Laboratory data

As measured, Fe0.38Ni0.62 (polycrystal, 298 K) is found to have a resistivity of 20 μΩ cm.

As measured, Mo4O11 (γ, orthorhombic, along c, 300 K) is found to have a resistivity of 130 μΩ cm.